According to lab measurements, Pa (body-centred tetragonal, 298 K) has a resistivity of 19.1 μΩ cm. According to lab measurements, TiO (Fm-3m, B1, 298 K) has a resistivity of 285 μΩ cm. According to lab measurements, Mg0.955Al0.045 (alloy, composition converted from wt%, 300 K) has a resistivity of 13.5 μΩ cm. In the laboratory, W0.97Re0.03 shows a resistivity of 9.14 μΩ cm. In the laboratory, Re (hcp, in the basal plane, 1600 K) shows a resistivity of 89.5 μΩ cm. In the laboratory, Cu (annealed, 293 K) shows a resistivity of 1.72 μΩ cm. According to lab measurements, Cu0.4802Ni0.5198 (350 K) has a resistivity of 49.73 μΩ cm. In the laboratory, Na (conductivity, rounded to integer) shows a resistivity of 4.76 μΩ cm. In the laboratory, Ni0.8041Fe0.1557Cr0.0401 shows a resistivity of 61 μΩ cm. According to lab measurements, K (Im-3m, bcc, 273 K) has a resistivity of 6.29 μΩ cm. In the laboratory, Cu0.683Ni0.317 (alloy, composition converted from wt%, 100 K) shows a resistivity of 35.73 μΩ cm. According to lab measurements, Zn (commercial purity, 298 K) has a resistivity of 6 μΩ cm.